Pb2SO5 (298 K) by measurement -> standard entropy 225.06 J/(mol K)
Ca3Al2Si3O12 (grossularite, 298.15 K) by measurement -> standard entropy 254.68 J/(mol K)
NaBH4 (298 K) by measurement -> standard entropy 101.34 J/(mol K)
Mn3Al2Si3O12 (spessartine, 298 K) by measurement -> standard entropy 335.3 J/(mol K)
Cd3(SO4)3(H2O)8 (C2/c, 298 K) by measurement -> standard entropy 689.2 J/(mol K)
FeAsO4 (298 K) by measurement -> standard entropy 161.54 J/(mol K)
Al (298 K) by measurement -> standard entropy 28.28 J/(mol K)
InCl (298 K) by measurement -> standard entropy 96.2 J/(mol K)
CrN (298 K) by measurement -> standard entropy 38 J/(mol K)
CsBr (298 K) by measurement -> standard entropy 113 J/(mol K)
KBH4 (F-43m, cubic, 298 K) by measurement -> standard entropy 106.6 J/(mol K)
Hg2Cl2 (298 K) by measurement -> standard entropy 192.54 J/(mol K)